Task: give the experimental result for H2 (hexagonal, solid parahydrogen).
Answer: unit cell a = 3.76 Å

Q: What unit cell has been measured for MnP (MnP type (B31), Pbnm setting)?
A: a = 5.916 Å, b = 5.26 Å, c = 3.173 Å.

Task: give the experimental result for Nb5Ga3 (I4/mcm, W5Si3 type).
Answer: unit cell a = 10.306 Å, c = 5.07 Å

Task: give the experimental result for Ho3Co4Ge13 (Pm-3n, Y3Co4Ge13 type).
Answer: unit cell a = 8.742 Å